[measured] HgBa2CaCu2O6 (nominal oxygen content): superconducting temperature = 127 K
[measured] Nb80Si16Ge4 (amorphous): superconducting temperature = 4.7 K
[measured] ErMo6Se8 (hR15 (Mo6PbS8)): superconducting temperature = 6.2 K
[measured] YBa2Cu3O7 (film, stoichiometric 100 nm epitaxial film): superconducting temperature = 90.1 K
[measured] K3C60 (annealed 5 days, transition width 2.15 K): superconducting temperature = 19.4 K
[measured] Re (zero field): superconducting temperature = 1.7 K
[measured] Nb0.6Mo0.4 (bcc): superconducting temperature = 0.6 K
[measured] Mg2Al3 (β'): superconducting temperature = 0.85 K